As measured, KCl0.5Br0.5 (for K-Br, 80 K) is found to have a bond length of 3.2 Å.
As measured, KMgF3 (perovskite, for K-F) is found to have a bond length of 2.8 Å.
As measured, La (Fm-3m, fcc, for La-La) is found to have a bond length of 3.8 Å.
NaF (for Na-F) was studied experimentally, and its bond length equals 2.3 Å.
CsI (for Cs-I) was studied experimentally, and its bond length equals 4 Å.
As measured, Tl2Ba2CuO6 (I4/mmm, tetragonal Tl-2201, annealed in Ar, quenched from 813 K, Tc 65 K, for Tl-O) is found to have a bond length of 2 Å.
Pb5(VO4)3Cl (vanadinite, mean metal-ligand distance, 4-coordinate, for V-O) was studied experimentally, and its bond length equals 1.8 Å.
LiAs (longer of two As-As chain bonds, for As-As) was studied experimentally, and its bond length equals 2.5 Å.